## LiNi0.7Co0.3O2 (R-3m, layered rhombohedral, hexagonal axes)
Experimental results
unit cell: a = 2.86 Å, c = 14.15 Å